Experimental results

In the laboratory, FeSi2 (film, at 619.9 nm, defect CsCl, metallic phase, epitaxial on Si) shows an extinction coefficient of 2.429.
In the laboratory, FeSi2 (film, at 590.4 nm, defect CsCl, metallic phase, epitaxial on Si) shows an extinction coefficient of 2.381.
In the laboratory, InSb (at 182 nm) shows an extinction coefficient of 1.61.
According to lab measurements, Ti (at 484 nm, 298 K) has an extinction coefficient of 2.47.